Experimental results

## SiO2 (at 633 nm, quartz, r11, clamped)
Measured results
Pockels coefficient: 0.174 pm/V

## NH4H2PO4 (r63, clamped)
Measured results
Pockels coefficient: 4.1 pm/V

## GaAs (r14)
Measured results
Pockels coefficient: -1.5 pm/V

## LiNbO3 (at 633 nm, r222 (r22), unclamped, absolute value, congruent doped with 0.12 mol% In, 298 K)
Measured results
Pockels coefficient: 6.2 pm/V

## BaTiO3 (r33)
Measured results
Pockels coefficient: 113 pm/V

## LiNbO3 (at 632.8 nm, r22, unclamped, stoichiometric, 298 K)
Measured results
Pockels coefficient: 6.8 pm/V

## GaAs (at 3390 nm, zincblende, r41, clamped)
Measured results
Pockels coefficient: -1.5 pm/V

## GaAs (r41)
Measured results
Pockels coefficient: 1.1 pm/V

## LiTaO3 (at 600 nm, r33)
Measured results
Pockels coefficient: 31 pm/V

## KNbO3 (at 633 nm, orthorhombic mm2, r51, clamped)
Measured results
Pockels coefficient: 23 pm/V

## NH4H2PO4 (at 633 nm, r63)
Measured results
Pockels coefficient: 7.83 pm/V

## Ba2NaNb5O15 (at 633 nm, r51, unclamped (low frequency))
Measured results
Pockels coefficient: 90 pm/V

## NaClO3 (at 589 nm, r41)
Measured results
Pockels coefficient: 0.4 pm/V

## BaTiO3 (tetragonal perovskite, r13, clamped)
Measured results
Pockels coefficient: 8 pm/V

## Ba2NaNb5O15 (at 633 nm, r51, clamped)
Measured results
Pockels coefficient: 88 pm/V

## Ba2NaNb5O15 (at 633 nm, r33, low frequency (60 Hz))
Measured results
Pockels coefficient: 48 pm/V

## LiNbO3 (at 633 nm, r33, 298 K)
Measured results
Pockels coefficient: 30.8 pm/V

## LiNbO3 (r33)
Measured results
Pockels coefficient: 32 pm/V

## CdS (at 10600 nm, hexagonal, r42)
Measured results
Pockels coefficient: 1.7 pm/V

## AgGaS2 (at 632.8 nm, r63, unclamped, low frequency, 298 K)
Measured results
Pockels coefficient: 3 pm/V

## CdTe (at 1000 nm, cubic (-43m), r41)
Measured results
Pockels coefficient: 4.5 pm/V

## GaAs (cubic (-43m), r41, unclamped, at 3390 and 10600 nm)
Measured results
Pockels coefficient: 1.6 pm/V

## Ba2NaNb5O15 (at 633 nm, orthorhombic, r42, unclamped, 298 K)
Measured results
Pockels coefficient: 92 pm/V

## LiNbO3 (r22, unclamped)
Measured results
Pockels coefficient: 6.7 pm/V